## Mn2GeS4 (Pnma, olivine)
Measured results
density: 3.6 g/cm³

## Pb31Cu24Cl62(OH)48 (I4/mmm, pseudoboleite, calculated from X-ray cell)
Measured results
density: 5.1 g/cm³

## TiB2
Measured results
density: 4.6 g/cm³

## VB2 (P6/mmm, AlB2 type, X-ray density)
Measured results
density: 5.1 g/cm³

## TiO2 (anatase)
Measured results
density: 3.9 g/cm³

## Na2SO4 (Fddd, thenardite, specific gravity)
Measured results
density: 2.7 g/cm³

## Cu2SnTe3 (cubic, X-ray density from lattice parameters)
Measured results
density: 6.3 g/cm³

## Al2SiO4F2 (topaz, 293 K)
Measured results
density: 3.5 g/cm³

## Al2O3 (R-3c, sapphire, continuous filament)
Measured results
density: 4 g/cm³

## PbSe (Fm-3m, galenite, solid at the melting point, 1361 K)
Measured results
density: 7.6 g/cm³

## Na2CO3(H2O)10 (85 K)
Measured results
density: 1.5 g/cm³

## KCl (sylvite)
Measured results
density: 2 g/cm³

## Ga3As2S3Te3
Measured results
density: 4.6 g/cm³

## AcFO (cubic, 298 K)
Measured results
density: 8.3 g/cm³

## Sb2(HPO3)3 (P-1, triclinic)
Measured results
density: 3.3 g/cm³

## As (yellow)
Measured results
density: 2 g/cm³

## KAlSiO4 (orthorhombic, 293 K)
Measured results
density: 2.6 g/cm³

## B3N3H6Cl6 (Pnma)
Measured results
density: 1.9 g/cm³

## KAlSi3O8 (orthoclase)
Measured results
density: 2.5 g/cm³

## TlPd3O4 (Fm-3m, cubic, calculated from lattice constant)
Measured results
density: 8.8 g/cm³

## TiAl (γ)
Measured results
density: 3.8 g/cm³

## Nd2O3 (given as specific gravity)
Measured results
density: 7.2 g/cm³

## Nb5Si3 (α, tetragonal)
Measured results
density: 7.1 g/cm³

## O2 (solid, solid at melting point, 54.36 K)
Measured results
density: 1.4 g/cm³

## SrH2 (orthorhombic)
Measured results
density: 3.3 g/cm³

## Au
Measured results
density: 19 g/cm³

## Ca2(PO4)(OH)(H2O)2 (isoclasite, monoclinic, specific gravity of mineral)
Measured results
density: 2.9 g/cm³

## Cs2Sn2Se5(H2O)1 (orthorhombic)
Measured results
density: 4.3 g/cm³

## TiB2 (fibre)
Measured results
density: 4.5 g/cm³

## As2S3 (orpiment, from specific gravity of mineral)
Measured results
density: 3.5 g/cm³

## PbS (Fm-3m, galena, approximate specific gravity of mineral)
Measured results
density: 7.5 g/cm³

## Al (Fm-3m, fcc, 293 K)
Measured results
density: 2.7 g/cm³